Reported measurements

Measurements on IrAs2 (P21/c, at 546 nm, iridarsenite, R2, natural grain with minor Ru) yield a reflectance of 46.1 %.